When (AgI)0.55(Ag2S)0.30(HgI2)0.15 (bcc, for Ag) is measured, the activation energy of ionic conduction is 3.2 kcal/mol.

When Na2B4O7(H2O)10 (borax, for H, along b) is measured, the activation energy of ionic conduction is 14.4 kcal/mol.